compound & method & piezoelectric coefficient e11 [C/m²] \\
\hline
La3Ga5SiO14 (langasite) & experiment & 0.45 \\
SiO2 (quartz) & experiment & 0.181 \\